## CaO (isothermal, 1200 K)
Experimental results
bulk modulus: 92.3 GPa

## N (solid, solid, below room temperature)
Experimental results
bulk modulus: 1.2 GPa

## MgO (adiabatic, from single-crystal elastic constants, 420 K)
Experimental results
bulk modulus: 153.2 GPa

## LiCl (Fm-3m, NaCl structure)
Experimental results
bulk modulus: 29.68 GPa

## RbCl (from single-crystal elastic constants, 298 K)
Experimental results
bulk modulus: 15.9 GPa

## InP (F-43m, zincblende, derived from measured elastic stiffnesses, 300 K)
Experimental results
bulk modulus: 72.3 GPa

## Fe
Experimental results
bulk modulus: 162 GPa

## NaAlSi2O6 (clinopyroxene, adiabatic)
Experimental results
bulk modulus: 143 GPa

## W (Im-3m, bcc)
Experimental results
bulk modulus: 323 GPa

## Ti (P63/mmc, α)
Experimental results
bulk modulus: 117 GPa

## MnF2 (P42/mnm, rutile, isothermal, Hill average of single-crystal constants, 300 K)
Experimental results
bulk modulus: 88.47 GPa

## InP (6-coordinate, high-pressure phase)
Experimental results
bulk modulus: 130 GPa